Laboratory data

- HoMn2Si2: magnetic order (experimental) antiferromagnetic
- BaFe2S3 (stripe-type, ferromagnetic rungs): magnetic order (experimental) antiferromagnetic
- YbCrO3 (ceramic, orthorhombic): magnetic order (experimental) antiferromagnetic
- EuO (cubic): magnetic order (experimental) ferromagnetic
- BiFeO3 (rhombohedrally distorted perovskite, canted, long-period cycloidal): magnetic order (experimental) antiferromagnetic
- Cr5S6 (polycrystal, NiAs type with ordered vacancies, below about 158 K; ferrimagnetic above): magnetic order (experimental) antiferromagnetic
- LaMnO3 (perovskite, A-type): magnetic order (experimental) antiferromagnetic
- DyNi2B2C (low-field phase): magnetic order (experimental) antiferromagnetic
- GdSbTe (P4/nmm): magnetic order (experimental) antiferromagnetic
- CoO (tetragonal): magnetic order (experimental) antiferromagnetic
- Fe3Al (ordered superlattice): magnetic order (experimental) ferromagnetic
- LaMnO3 (Pnma, A type): magnetic order (experimental) antiferromagnetic